Measured properties

| composition | density [g/cm³], measured |
|---|---|
| Cu2HgSnSe4 (tetragonal, experimental density) | 6.45 |
| Zr (polycrystal, made from sponge Zr) | 6.51 |
| Pb2(UO2)3O2(PO4)2(H2O)5 (P21/m, dumontite, measured specific gravity) | 5.65 |
| Sn (film, evaporated layer 0.5-1.1 um thick) | 7.2 |
| Th(PO3)4 (rhombic, 289.6 K) | 4.08 |
| Ti4AlN3 (hexagonal, calculated from lattice parameters) | 4.77 |
| Cr3Ge (cubic) | 7.68 |
| Na3.1Eu2.9AlAs4 (hexagonal, X-ray density, 200 K) | 4.73 |
| Ta2Se3 (P21/m, Mo2S3 type, X-ray density) | 10.04 |
| AlPO4 (298 K) | 2.6 |
| Nb2GaC | 7.73 |
| BaB6 | 4.39 |
| SiC (hexagonal moissanite) | 3.22 |
| Bi2Te3 | 7.8587 |
| HIO3 (α) | 4.63 |
| Mg65Cu25Y10 (amorphous) | 3.284 |
| Fe3C (Pnma, powder, cementite, 300 K) | 7.7 |
| MnAl2(SO4)4(H2O)22 (P21/c, apjohnite, from unit cell) | 1.87 |
| NiSO4(H2O)6 (C2/c, nickelhexahydrite, monoclinic, calculated from X-ray cell) | 2.07 |
| Pb5(AsO4)3Cl (P63/m, mimetite, measured specific gravity) | 7.28 |
| BaAl2Si2O8 (P21/c, paracelsian, calculated from X-ray cell) | 3.351 |
| ThO2 (Fm-3m, CaF2 type) | 9.87 |
| NiF2 (P42/mnm, rutile) | 4.82 |
| ZnO (298 K) | 5.67 |
| Co (initial density of shock-test samples) | 8.82 |
| K2Zn5Fe4(SO4)12(H2O)18 (Fd-3c, zincovoltaite) | 2.756 |
| LiNbO3 (trigonal, 293 K) | 4.644 |
| MgO (Fm-3m, periclase, printed as specific gravity) | 3.58 |
| Mg3ClB7O13 (boracite, orthorhombic) | 2.95 |
| NbF4 (tetragonal, 298 K) | 4.01 |
| AgCNO (cyanate) | 4.09 |
| Cs2Mg(MoO4)2(H2O)4 (P21/c, calculated from measured unit cell) | 3.362 |